Reported measurements

PbMoO4 (I41/a, at 404.6 nm, in the basal plane) by measurement -> refractive index 2.7191
NaNdSiO4 (at 589 nm, least principal value) by measurement -> refractive index 1.861
K2Na4Y2Si16O38(H2O)10 (P21/c, at 589 nm, monteregianite-(Y), least principal value) by measurement -> refractive index 1.51
InAs (at 10000 nm) by measurement -> refractive index 3.402
Ca2SiO4 (at 589 nm, γ, middle principal value) by measurement -> refractive index 1.646
K2S3O6 (Pnma, at 589 nm, K5_1 type, greatest principal value) by measurement -> refractive index 1.602
GaAs (at 563.4 nm, 298 K) by measurement -> refractive index 4.013
Ca3(PO4)2 (whitlockite) by measurement -> refractive index 1.629
CsI (Na-doped scintillator, emission peak 420 nm) by measurement -> refractive index 1.84
KH2PO4 (at 1064 nm) by measurement -> refractive index 1.5
Ca3.311Mn2.618Mg0.119Zn0.048Fe0.026Si5.940O18 (at 589 nm, bustamite, greatest principal value) by measurement -> refractive index 1.676
ZnS (film, at 500 nm, electron-beam evaporated) by measurement -> refractive index 2.55